Experimental results

## Zr (α (hcp), to ω (hexagonal), irreversible)
Measured results
transition pressure: 2.2 GPa

## Fe0.92O (Fm-3m, powder, NaCl-type cubic (B1), to rhombohedral, hydrostatic (neon medium), 300 K)
Measured results
transition pressure: 16 GPa

## KSCN (I, to II, 447.1 K)
Measured results
transition pressure: 0.2 GPa

## Fe (α, to ε phase, 298 K)
Measured results
transition pressure: 11 GPa

## Ca (Pm-3m, simple cubic (Ca-III), to tP8 (Ca-IV), 298 K)
Measured results
transition pressure: 119 GPa

## C (film, trilayer graphene, to h-diamane (sp3), exfoliated three-layer film, on compression, 298 K)
Measured results
transition pressure: 28 GPa

## Se (beta-Po type, to bcc structure)
Measured results
transition pressure: 140 GPa

## MnO (to metallic state)
Measured results
transition pressure: 110 GPa

## KSCN (I, to phase II, 481.5 K)
Measured results
transition pressure: 0.39 GPa

## V (Im-3m, bcc, to rhombohedral)
Measured results
transition pressure: 69 GPa

## Na (bcc, to fcc)
Measured results
transition pressure: 62 GPa

## Ga (Ga-II (oC104), to Ga-V (hR18), 298 K)
Measured results
transition pressure: 10 GPa